{"formula": "Ca2Al2SiO7 (298 K)", "source": "measured", "density [g/cm³]": 3.048}
{"formula": "ScBO3", "source": "measured", "density [g/cm³]": 3.45}